Measured properties

## La0.85Sr0.15Cr0.98Cu0.02O3 (ceramic)
Measured results
linear thermal expansion coefficient: 9.91 10⁻⁶/K

## Mn3Zn0.93N (polycrystal, M_NTE antiferromagnetic antiperovskite, 4 to 185 K)
Measured results
linear thermal expansion coefficient: 0.583 10⁻⁶/K

## MoSi2 (ceramic, tetragonal)
Measured results
linear thermal expansion coefficient: 7.5 10⁻⁶/K

## Zn (along c, 133 to 173 K)
Measured results
linear thermal expansion coefficient: 65.6 10⁻⁶/K

## YGe2 (below polymorphic transformation, 418 to 748 K)
Measured results
linear thermal expansion coefficient: 8.9 10⁻⁶/K

## InSb (F-43m, zincblende, 190 K)
Measured results
linear thermal expansion coefficient: 4.53 10⁻⁶/K

## La0.98Ba0.02NbO4 (C2/c, monoclinic fergusonite-type, average below the monoclinic-tetragonal transition; slightly oxygen-deficient (O4-delta))
Measured results
linear thermal expansion coefficient: 14 10⁻⁶/K

## Ni (electrodeposit)
Measured results
linear thermal expansion coefficient: 13.5 10⁻⁶/K